Laboratory data

[experimental] RuSb2 (loellingite, two of the six metal-anion bonds, for Ru-Sb, 298 K): bond length = 2.628 Å
[experimental] LaMnO3 (orthorhombically distorted perovskite, longest of three Jahn-Teller-split distances, for Mn-O): bond length = 2.19 Å